Values from experiment

compound, source, unit cell
FeZn13 (ζ), measured, "b = 7.61 Å, c = 5.06 Å"
CdSb (oP16), measured, "a = 6.471 Å, b = 8.253 Å, c = 8.526 Å"